Reported measurements

Q: What superconducting temperature has been measured for FeSe (monolayer, single layer on SrTiO3(001), FeTe capped)?
A: 21 K.

Q: What superconducting temperature has been measured for Ta34Nb33Hf8Zr14Ti11 (Im-3m, bcc)?
A: 7.2 K.

Task: give the experimental result for ZrN (Fm-3m, B1).
Answer: superconducting temperature 9.05 K

Q: What superconducting temperature has been measured for Tl2Ba2CaCu2O8 (2212, tetragonal, zero resistance, oxygen content 8+x)?
A: 108 K.

Task: give the experimental result for ErBa2Cu3O7 (nominal O7-δ).
Answer: superconducting temperature 91.2 K

Task: give the experimental result for Tl0.5Pb0.5Sr2Ca0.8Y0.2Cu2O7 (P4/mmm, tetragonal, maximum against Y content).
Answer: superconducting temperature 108 K

Q: What superconducting temperature has been measured for H0.04Ta0.96 (bcc)?
A: 3.62 K.

Task: give the experimental result for Ti0.45V0.5Mo0.05 (polycrystal, β, as-cast).
Answer: superconducting temperature 6.9 K

Task: give the experimental result for SnMo6Se8 (Chevrel).
Answer: superconducting temperature 4.8 K

Task: give the experimental result for VN0.9.
Answer: superconducting temperature 4.8 K

Task: give the experimental result for La3Pd4Ge4.
Answer: superconducting temperature 2.75 K

Q: What superconducting temperature has been measured for TlBa2Ca3Cu4O11 (Tl-1234)?
A: 120 K.